Nd (α, dhcp, 293 K) by measurement -> resistivity 64 μΩ cm
Mo by measurement -> resistivity 5.57 μΩ cm
Mn (ideal, residual resistivity subtracted, 250 K) by measurement -> resistivity 133 μΩ cm
Pt (150 K) by measurement -> resistivity 4.89 μΩ cm